Band-gap energy
- NbCl5: 2.7 eV
- CuTeCl: 1.4 eV